As measured, Hg0.54Cd0.46Se (film, on GaSb (211)B substrate) is found to have a Young's modulus of 54 GPa. B4C (ceramic, sintered body) was studied experimentally, and its Young's modulus equals 450 GPa. Cu (along [110], 298 K) was studied experimentally, and its Young's modulus equals 130 GPa. Zn3P2 (polycrystal) was studied experimentally, and its Young's modulus equals 76.4 GPa. Si (film, undoped LPCVD polysilicon, deposited at 580 C, 2.1 um thick) was studied experimentally, and its Young's modulus equals 175 GPa. As measured, Mg (isotropic aggregate, 293 K) is found to have a Young's modulus of 44.8 GPa. As measured, Co is found to have a Young's modulus of 209.86 GPa. SiC (ceramic, hot-pressed, 2% Al2O3 additive, Ceradyne 146A, 298 K) was studied experimentally, and its Young's modulus equals 463 GPa. As measured, Ag (whisker, along its axis) is found to have a Young's modulus of 117 GPa. Ni (polycrystal, high-purity electrodeposited) was studied experimentally, and its Young's modulus equals 211.82 GPa. SiC (film, polycrystalline, APCVD at 1050 C, 2.9 um thick) was studied experimentally, and its Young's modulus equals 308 GPa. V (bcc) was studied experimentally, and its Young's modulus equals 125.53 GPa. Cu (478 K) was studied experimentally, and its Young's modulus equals 104 GPa. As measured, C (Fd-3m, diamond, isotropic aggregate average from single-crystal elastic constants, 298 K) is found to have a Young's modulus of 1099.6 GPa. As measured, Cu (298 K) is found to have a Young's modulus of 130.43 GPa. SiC (ceramic) was studied experimentally, and its Young's modulus equals 453 GPa.